formula, source, melting point [°C]
Ca(NO3)2(H2O)4, lab-measured, 42.17
NpCl4 (tetragonal), lab-measured, 538
CdSe, lab-measured, 1268
"Ti4P3 (cubic, incongruent (peritectic))", lab-measured, 2060